B4LuRu4 has no gap: it is a metal.

Take the gap of LuVO4 to be about 3.8 eV.